Values from experiment

As measured, LiTaO3 (at 632.8 nm, 3m, stoichiometric, along c) is found to have a refractive index of 2.1737.
As measured, KAlSi2O6 (at 589 nm, leucite, mean refractive index) is found to have a refractive index of 1.51.
As2S3 (amorphous, at 1600 nm, glass) was studied experimentally, and its refractive index equals 2.4356.
As measured, CaC2O4(H2O) (P21/c, at 589 nm, whewellite, greatest principal value) is found to have a refractive index of 1.649.